Values from experiment

composition & method & unit cell \\
\hline
ErBO3 (hexagonal) & experiment & a = 3.767 Å, c = 8.807 Å \\
Tl2Ba2Ca3Cu4O12 (powder, Tl-2234, nominal formula, Tl-deficient) & experiment & a = 3.849 Å, c = 42.049 Å \\
NdB6 (Pm-3m, CaB6 type) & experiment & a = 4.129 Å \\
Dy4Th5S16 (monoclinic, B-centred cell) & experiment & a = 16.22 Å, b = 10.52 Å, c = 13.61 Å \\